Experimental results

Measurements on Sm (α, hexagonal axes, 298 K) yield a unit cell of a = 3.621 Å, c = 26.25 Å.

By experiment, one obtains for Cs2KPrCl6 (Fm-3m, elpasolite (cubic K2NaAlF6 type)) a unit cell of a = 11.309 Å.